Values from experiment

## SbCl5
Experimental results
melting point: 4 °C

## Li2SO4
Experimental results
melting point: 856 °C

## Hg2(ReO4)2
Experimental results
melting point: 561 °C

## CrSi (incongruent)
Experimental results
melting point: 1475 °C

## Pb
Experimental results
melting point: 327 °C

## CaAl2Si2O8
Experimental results
melting point: 1532 °C

## Ne (fcc)
Experimental results
melting point: -248.7 °C

## Al3Cr (incongruent)
Experimental results
melting point: 1160 °C